Experimental results

When HfMoNbTiZr (bcc) is measured, the superconducting temperature is 4.1 K.

When VN (Fm-3m, NaCl type, 1% vacancies) is measured, the superconducting temperature is 8.5 K.